composition, source, Knoop hardness [kgf/mm²]
"Ta7ZrC8 (100 g load, 298 K)", measured, 1290
HfO2 (monoclinic), measured, 900
"SiC (100 g load, gray silicon carbide, check measurement, random crystal orientation, 298 K)", measured, 2550
"SiO2 (amorphous, fused silica, approximate, 298 K)", measured, 500
"Ag (film, hard electrodeposited plating)", measured, 165
"Be2C (ceramic, hot pressed, 90-96% pure, about 92% dense, 298 K)", measured, 2700
"SiC (ceramic, α, 100 g load)", measured, 2800
SiO2 (amorphous), measured, 635
"MnS (Fm-3m, (111) face, rocksalt, along [1-10])", measured, 140
NaCl (along [110]), measured, 15
"ZrC (ceramic, 100 g load, 298 K)", measured, 2850
Ca5(PO4)3F (apatite), measured, 395
BeO ((0001) face), measured, 1250
"SiC (100 g load, green SiC)", measured, 2740
Bi2Se3, measured, 167
Fe3C (cementite), measured, 1000